Measured properties

According to lab measurements, InSb (3.5e+17 carriers per cm³, optical mass, degenerate n-type, Te-doped, 298 K) has an electron mass of 0.023 m_e.
According to lab measurements, SrTiO3 (7.5e+19 carriers per cm³, density-of-states, all ellipsoids, n-type hydrogen-reduced, 4.2 K) has an electron mass of 5.1 m_e.
In the laboratory, TiS2 (P-3m1, 9e+20 carriers per cm³, C6, n-type, Ti-rich, 298 K) shows an electron mass of 1.5 m_e.
In the laboratory, Si (X valley, longitudinal) shows an electron mass of 0.916 m_e.
According to lab measurements, GaP (300 K) has an electron mass of 0.5 m_e.
In the laboratory, Ge (Fd-3m, diamond, conductivity) shows an electron mass of 0.119 m_e.
According to lab measurements, ZnS (conduction band edge) has an electron mass of 0.2 m_e.
According to lab measurements, SnO2 (along c) has an electron mass of 0.23 m_e.
According to lab measurements, AlSb (F-43m, zinc blende, density-of-states) has an electron mass of 1.2 m_e.
According to lab measurements, (Cd0.7Zn0.24Mn0.06)3As2 (4e+18 carriers per cm³, cyclotron mass at Fermi level, zero-field value, degenerate n-type) has an electron mass of 0.028 m_e.
According to lab measurements, SiC (3C, conductivity) has an electron mass of 0.32 m_e.
In the laboratory, GaN (P63mc, wurtzite, Gamma valley, approximately isotropic) shows an electron mass of 0.2 m_e.
According to lab measurements, PbTe0.997I0.003 (Fm-3m, rock-salt, density-of-states, n-type, iodine-doped, 298 K) has an electron mass of 0.34 m_e.
According to lab measurements, In0.53Ga0.47As (300 K) has an electron mass of 0.042 m_e.
In the laboratory, PbSe (band edge, L valley, T <= 8 K, longitudinal) shows an electron mass of 0.07 m_e.
According to lab measurements, GaP (X valley, longitudinal, 298 K) has an electron mass of 4.8 m_e.
According to lab measurements, GaAs (low-field value, from thermionic emission mass table) has an electron mass of 0.068 m_e.
In the laboratory, InP (direct-gap conduction band edge) shows an electron mass of 0.073 m_e.
According to lab measurements, Ag2Se (in equilibrium with selenium) has an electron mass of 0.1 m_e.
In the laboratory, Bi2Te3 (R-3m, tetradymite, density-of-states) shows an electron mass of 0.58 m_e.
In the laboratory, Si (longitudinal) shows an electron mass of 0.91 m_e.
In the laboratory, InSb (at liquid helium temperature) shows an electron mass of 0.013 m_e.
In the laboratory, InSb (in magnetic field, nonparabolic band) shows an electron mass of 0.015 m_e.
According to lab measurements, Hg0.8Cd0.2Te (film, tentative assignment to bulk layer, at about 0.5 T, 1.6 K) has an electron mass of 0.0055 m_e.
In the laboratory, ZnS (polaron mass) shows an electron mass of 0.22 m_e.
In the laboratory, InP (band edge) shows an electron mass of 0.075 m_e.
According to lab measurements, Ge (high-purity n-type, above 77 K, longitudinal) has an electron mass of 1.59 m_e.
According to lab measurements, CdS has an electron mass of 0.18 m_e.
In the laboratory, HgTe0.5Se0.5 (F-43m, polycrystal, 2.1e+17 carriers per cm³, zincblende, 77 K) shows an electron mass of 0.012 m_e.
According to lab measurements, InP (conduction band edge) has an electron mass of 0.073 m_e.
According to lab measurements, Cd0.196Hg0.804Te (band-edge, 24 K) has an electron mass of 0.0062 m_e.
In the laboratory, CuBr (cubic (Td)) shows an electron mass of 0.25 m_e.